Experimental results

As measured, MnTm2S4 (Fd-3m, spinel) is found to have a unit cell of a = 10.932 Å.
As measured, GaP (zincblende, 300 K) is found to have a unit cell of a = 5.45 Å.
As measured, CuInSe2 (I-42d, chalcopyrite, 298 K) is found to have a unit cell of a = 5.785 Å, c = 11.57 Å.
CO (P63/mmc, β, 63 K) was studied experimentally, and its unit cell equals a = 4.12 Å.
As measured, Mg2Ca (P63/mmc, C14 Laves) is found to have a unit cell of a = 6.239 Å, c = 10.146 Å.
As measured, GdCa4O(BO3)3 is found to have a unit cell of c = 3.557 Å.
InN (wurtzite) was studied experimentally, and its unit cell equals a = 3.545 Å, c = 5.703 Å.
As measured, AgBiSe2 (Fm-3m, disordered NaCl type, 298 K) is found to have a unit cell of a = 5.833 Å.
As measured, Cd(O2)0.88(OH)0.24 (Pa-3, powder, pyrite type) is found to have a unit cell of a = 5.273 Å.
As measured, Al9N7O3 (27R) is found to have a unit cell of a = 3.066 Å.
As measured, SnBi6Te10 (trigonal, along c) is found to have a unit cell of c = 102.64 Å.
As measured, Li3AlP2 (orthorhombic) is found to have a unit cell of a = 11.43 Å.